- Fe2O3 (maghemite): density (experimental) 5 g/cm³
- Ca2Mg(B(OH)4)2(CO3)2(H2O)4 (P21/c, carboborite): density (experimental) 2.12 g/cm³
- Hg3Se2Br2 (monoclinic, calculated from X-ray cell): density (experimental) 7.577 g/cm³
- CoSeO3(H2O)2 (P21/c, cobaltomenite, measured specific gravity): density (experimental) 3.37 g/cm³
- CaSiO3 (α (pseudo-wollastonite)): density (experimental) 2.9 g/cm³
- MgSiO3 (R-3, ilmenite): density (experimental) 3.82 g/cm³
- As: density (experimental) 5.763 g/cm³
- TiGeTe6 (monoclinic, X-ray density, 113 K): density (experimental) 6.39 g/cm³
- CsGeCl3 (hexagonal, 298 K): density (experimental) 3.15 g/cm³
- C (Fd-3m, diamond, 293 K): density (experimental) 3.515 g/cm³
- FeAl2(SO4)4(H2O)22 (halotrichite): density (experimental) 1.9 g/cm³
- U3O8: density (experimental) 8.38 g/cm³
- MnSO4(H2O)5: density (experimental) 2.1 g/cm³
- Ca3Al7(SiO4)3(PO4)4(OH)3(H2O)16.5 (perhamite): density (experimental) 2.64 g/cm³
- Mn2Hg5 (Mn2Hg5 type, X-ray density from lattice parameters): density (experimental) 13 g/cm³
- Tl2PbGeS4 (monoclinic, calculated from X-ray cell): density (experimental) 6.38 g/cm³
- Ba3.9Sm9.4Ti18O54 (Pnma, tungsten bronze type, superstructure, X-ray density): density (experimental) 5.91 g/cm³
- PbZnSiO4 (larsenite, printed as specific gravity): density (experimental) 5.9 g/cm³
- Gd (hcp (α), 293 K): density (experimental) 7.87 g/cm³
- Rb2Co3(H2O)2B4P6O24(OH)2 (orthorhombic, calculated from X-ray cell): density (experimental) 2.925 g/cm³
- Ca2SiO4 (P21/c, β (larnite)): density (experimental) 3.31 g/cm³
- Cu0.805Zn0.195 (α (fcc), 80-20 brass by weight, 298 K): density (experimental) 8.6 g/cm³
- NH4POS(NH2)2 (P21): density (experimental) 1.51 g/cm³
- TlCl (Pm-3m, cubic): density (experimental) 7.02 g/cm³
- Ni (after deformation): density (experimental) 8.901 g/cm³
- TiSi2: density (experimental) 4.12 g/cm³
- Mg2Si2O6 (P21/c, clinoenstatite): density (experimental) 3.188 g/cm³
- NpBr3 (α, hexagonal): density (experimental) 6.61 g/cm³
- Mo13Ge23 (P-4n2, modified TiSi2 type): density (experimental) 8.52 g/cm³
- ZrO2 (P21/c, baddeleyite, 298 K): density (experimental) 5.826 g/cm³
- WP (Pnma, MnP type): density (experimental) 12.06 g/cm³
- MnSO4(H2O)5: density (experimental) 2.11 g/cm³